Measured properties

[experimental] Cu (residual resistivity ratio 50, 200 K): thermal conductivity = 400.1 W/(m K)
[experimental] Bi2Te3 (hexagonal layered): thermal conductivity = 2 W/(m K)
[experimental] Pd (293 K): thermal conductivity = 70.9 W/(m K)
[experimental] TiO2 (along c, 273 K): thermal conductivity = 13 W/(m K)